Laboratory data

According to lab measurements, Ag3PO4 has a formation enthalpy of -988 kJ/mol.
In the laboratory, Na2S (298 K) shows a formation enthalpy of -365 kJ/mol.
In the laboratory, ReCl3 (298 K) shows a formation enthalpy of -264 kJ/mol.
In the laboratory, TaF5 (298 K) shows a formation enthalpy of -1900 kJ/mol.
In the laboratory, Eu2O3 (cubic, 298 K) shows a formation enthalpy of -1660 kJ/mol.
According to lab measurements, RbOH (298.15 K) has a formation enthalpy of -418 kJ/mol.
According to lab measurements, BaAmO3 (298.15 K) has a formation enthalpy of -1540 kJ/mol.
In the laboratory, HfH2 shows a formation enthalpy of -133 kJ/mol.